Values from experiment

As measured, Ca3Mg(SiO4)2 (at 589 nm, merwinite, greatest principal value) is found to have a refractive index of 1.7. As measured, InP (F-43m, zincblende) is found to have a refractive index of 3.3. As measured, CdSe is found to have a refractive index of 2.4. Bi12TiO20 (at 514 nm, sillenite, 298 K) was studied experimentally, and its refractive index equals 2.6. SrCr2O7(H2O)3 (at 589 nm, middle principal value, 298 K) was studied experimentally, and its refractive index equals 1.7. As measured, KF (at 589 nm, 298 K) is found to have a refractive index of 1.4. As measured, Si3N4 (amorphous, film, LPCVD at 700-800 C, 4-8 at.% H) is found to have a refractive index of 2. Al2SiO4F2 (at 589 nm, topaz) was studied experimentally, and its refractive index equals 1.6. As measured, KHSO4 (at 589 nm, orthorhombic, anisotropic crystal, 298 K) is found to have a refractive index of 1.5. Mo (film, about 630 nm implied by the tabulated k and absorptivity) was studied experimentally, and its refractive index equals 3.1. As measured, Fe2O3 (at 525 nm, α) is found to have a refractive index of 3.1. LiNbO3 (at 632.82 nm, grown from congruent melt, Li/Nb = 0.946, in the basal plane, 293 K) was studied experimentally, and its refractive index equals 2.3. As measured, CsCl (Fm-3m, at 486 nm, rock-salt, high-temperature phase) is found to have a refractive index of 1.5. As measured, Ca1.96Al1.82Mn1.23Si2.99O12(OH) (at 589 nm, epidote, synthetic, greatest principal value) is found to have a refractive index of 1.8. PbO (P4/nmm, at 589 nm, litharge, greatest principal value) was studied experimentally, and its refractive index equals 2.7. Si3N4 (amorphous, at 124 nm) was studied experimentally, and its refractive index equals 2. As measured, Ca2SiO4 (at 589 nm, α, greatest principal value) is found to have a refractive index of 1.7. SiO2 (amorphous, film, CVD from SiH4 + O2 at 450 C, contains H) was studied experimentally, and its refractive index equals 1.4. As measured, As2S3 (at 671 nm, orpiment, lithium line, middle principal value) is found to have a refractive index of 2.7. As measured, In0.53Ga0.47As (film, at 1500 nm) is found to have a refractive index of 3.6. Na12K3Ca6Fe3Zr3Si26O73(OH)Cl2 (R3m, at 589 nm, davinciite, in the basal plane) was studied experimentally, and its refractive index equals 1.6. As measured, TiO2 (film, at 450 nm) is found to have a refractive index of 3. As measured, MnCO3 (R-3c, rhodochrosite, natural mineral, along c) is found to have a refractive index of 1.6. As measured, Al6Si2O13 (at 589 nm, mullite, middle principal value) is found to have a refractive index of 1.6.